Experimental results

TlCl (298 K) by measurement -> standard entropy 111.25 J/(mol K)
K4Fe(CN)6 (298 K) by measurement -> standard entropy 419 J/(mol K)
CaSO3(H2O)0.5 (298 K) by measurement -> standard entropy 121.3 J/(mol K)
CaAl2O4 (298 K) by measurement -> standard entropy 114.22 J/(mol K)
B4C (rhombohedral, 298 K) by measurement -> standard entropy 27.1 J/(mol K)
NbO (298 K) by measurement -> standard entropy 46 J/(mol K)
Cu3P (P-3c1, 298.15 K) by measurement -> standard entropy 119.2 J/(mol K)
CsCl (Pm-3m, B2, 298 K) by measurement -> standard entropy 100 J/(mol K)
NaHF2 (298 K) by measurement -> standard entropy 90.9 J/(mol K)
Pt (298.15 K) by measurement -> standard entropy 41.5 J/(mol K)
TiBr3 (R-3, 298.15 K) by measurement -> standard entropy 176.6 J/(mol K)
SnO2 (298 K) by measurement -> standard entropy 52 J/(mol K)
NbCl5 (monoclinic, 298 K) by measurement -> standard entropy 214.2 J/(mol K)
CaSO4(H2O)0.5 (α, 298 K) by measurement -> standard entropy 130.5 J/(mol K)
GaAs (298 K) by measurement -> standard entropy 64.2 J/(mol K)
Sb4O6 (orthorhombic, 298 K) by measurement -> standard entropy 246 J/(mol K)
Na2SO4 (V) by measurement -> standard entropy 149.6 J/(mol K)
MgAl2O4 (spinel, 298 K) by measurement -> standard entropy 88.7 J/(mol K)
CaO (298 K) by measurement -> standard entropy 39.7 J/(mol K)
Mg2TiO4 (298 K) by measurement -> standard entropy 115.1 J/(mol K)
U3O7 (β, 298.15 K) by measurement -> standard entropy 250.5 J/(mol K)
MnSO4 (298 K) by measurement -> standard entropy 112.13 J/(mol K)
MnCO3 (powder, precipitated solid, 298 K) by measurement -> standard entropy 113 J/(mol K)
Fe7Si8O22(OH)2 (grunerite, 298 K) by measurement -> standard entropy 734 J/(mol K)